| formula | band gap [eV], measured |
|---|---|
| CuGaSe2 (free exciton energy plus exciton binding energy, photoluminescence, 4.2 K) | 1.73 |
| BiOCl (PbFCl type) | 3.3 |
| FeAs2 (Pnnm, marcasite) | 0.2 |
| Zn0.97Mg0.03O (film, sputtered from MgO and ZnO targets) | 3.31 |
| NbS3 (type II, Peierls gap 2Δ of the charge-density-wave state) | 0.38 |
| CdTe (low temperature, exciton energy plus binding energy, exciton spectroscopy) | 1.61 |
| CdGa2Se4 (I-4, defect chalcopyrite, 298 K) | 2.43 |
| AgGaO2 (α) | 2.4 |
| Li2In2GeSe6 (Cc) | 2.3 |
| CuIn5S4Se4 (film, spray-pyrolysed) | 1.3 |
| NaTaO3 | 3.91 |
| CuLaPbS3 (orthorhombic, approximate) | 1.5 |
| PbSe (Fm-3m, NaCl type, indirect, extrapolated to 0 K, provisional evaluation, infrared absorption edge, 0 K) | 0.14 |
| GaN (P63mc, wurtzite, direct) | 3.5 |
| CdTe (F-43m, zincblende, 300 K) | 1.48 |
| Y2Ti2O5S2 | 1.9 |